{"formula": "NaF (Fm-3m)", "source": "experimental", "Young's modulus [GPa]": 76}
{"formula": "C (graphite, highly oriented pyrolytic graphite, along c)", "source": "experimental", "Young's modulus [GPa]": 36}